Measured properties

formula, source, heat capacity [cal/(mol K)]
"As (α grey, 298 K)", experimental, 5.9
Na4SiO4 (298 K), experimental, 43.79
Ge (298 K), experimental, 5.2
Tm (293 K), experimental, 6.4
"Sc2(SO4)3 (mean over the temperature range, 273 to 373 K)", experimental, 62
"Rh (Fm-3m, fcc)", experimental, 6.11
"Ca3(PO4)2 (β (low-temperature form), 298 K)", experimental, 54.45
"MoS2 (P63/mmc, molybdenite)", experimental, 15.19
"Se (P3221, hexagonal, 298.16 K)", experimental, 6.062
Ge (298.15 K), experimental, 5.58
Ga2S3 (298 K), experimental, 24.999
PrO1.72 (298 K), experimental, 14.438
"La2(MoO4)3 (constant value given for the temperature range, 273 to 307 K)", experimental, 86
La (273 K), experimental, 6.27
Mg3Al2Si3O12 (298 K), experimental, 77.75
Na2CO3 (298 K), experimental, 26.53